Q: What diffusion coefficient has been measured for Si (effective, P-doped 8e14 cm-3, intrinsic at temperature, for Co, 973 K)?
A: 1.1e-05 cm²/s.

Q: What diffusion coefficient has been measured for Fe0.98V0.02 (γ, chemical diffusion, for V, 1373 K)?
A: 5.8e-12 cm²/s.

Task: give the experimental result for GaAs (for Mg, 1123 K).
Answer: diffusion coefficient 5e-14 cm²/s

Task: give the experimental result for Fe (Im-3m, α, chemical diffusion, extrapolated to zero Zn, ferromagnetic, for Zn, 1000 K).
Answer: diffusion coefficient 4.51e-13 cm²/s

Q: What diffusion coefficient has been measured for Al (interdiffusion, near 0 at.% Zn, for Zn, 603 K)?
A: 1.84e-11 cm²/s.

Task: give the experimental result for Cu0.745Zn0.255 (for Zn, 1053 K).
Answer: diffusion coefficient 3.8e-09 cm²/s

Q: What diffusion coefficient has been measured for Si (for P, 1473 K)?
A: 2.5e-12 cm²/s.

Q: What diffusion coefficient has been measured for Fe0.99Ni0.01 (α, chemical interdiffusion, for Ni, 1073 K)?
A: 2.75e-12 cm²/s.

Task: give the experimental result for NaCl (for Na, 973 K).
Answer: diffusion coefficient 5e-09 cm²/s

Task: give the experimental result for GdBaCo2O5 (orthorhombic double perovskite, tracer diffusion D*, oxygen excess delta unspecified (GdBaCo2O5+delta), for O, 848 K).
Answer: diffusion coefficient 4.8e-10 cm²/s

Task: give the experimental result for La2Ni0.5Cu0.5O4 (K2NiF4 type, tracer D*, oxygen-excess (4+delta), for O, 973 K).
Answer: diffusion coefficient 7.5e-08 cm²/s

Task: give the experimental result for Ag (16.6 at% Zn, for Zn, 1023 K).
Answer: diffusion coefficient 6.9e-09 cm²/s

Q: What diffusion coefficient has been measured for CdTe (interdiffusion, chalcogen saturated, extrapolated to pure compound, for Se, 823 K)?
A: 3e-12 cm²/s.

Q: What diffusion coefficient has been measured for Fe (Fm-3m, γ, dilute solid solution, for H, 1373 K)?
A: 0.00028 cm²/s.

Task: give the experimental result for Pb (fcc, below 1 at% In, for In, 573 K).
Answer: diffusion coefficient 1.1e-09 cm²/s

Q: What diffusion coefficient has been measured for Bi2Al4O9 (Pbam, powder, 18O tracer, mean crystal radius 35 nm, for O, 1073 K)?
A: 2.3e-18 cm²/s.